Reported measurements

- Cr3Se4 (powder, monoclinic, NiAs-derived): Curie-Weiss temperature (experimental) -3 K
- UCu5 (F-43m, polycrystal, UNi5 type, as-cast, fit with constant term): Curie-Weiss temperature (experimental) -75 K
- UMn2 (Fd-3m, MgCu2 type): Curie-Weiss temperature (experimental) -2000 K
- Sr2NiWO6 (I4/m, double perovskite): Curie-Weiss temperature (experimental) -175 K
- FeCl3 (trigonal): Curie-Weiss temperature (experimental) -11.5 K
- Fe0.9432Si0.0568 (bcc): Curie-Weiss temperature (experimental) 1071 K
- NdRu2Ge2: Curie-Weiss temperature (experimental) 44 K
- CeHg3 (P63/mmc, MgCd3 type): Curie-Weiss temperature (experimental) -53 K
- NdFe4As12 (Curie-Weiss fit between 20 and 37 K): Curie-Weiss temperature (experimental) 13.6 K
- CuSO4(H2O)5: Curie-Weiss temperature (experimental) -0.7 K
- Nd12B11O31F7 (polycrystal, 75 to 300 K): Curie-Weiss temperature (experimental) -46.5 K
- NdFe4As12 (filled skutterudite, Curie-Weiss fit above 150 K): Curie-Weiss temperature (experimental) -35 K
- NaO2 (Pa-3, II (pyrite), Curie-Weiss fit in phase II): Curie-Weiss temperature (experimental) 33 K
- Na2CoFeF7: Curie-Weiss temperature (experimental) -100 K
- Nd (hexagonal): Curie-Weiss temperature (experimental) -16 K
- Dy2O2SO4 (powder): Curie-Weiss temperature (experimental) -14.9 K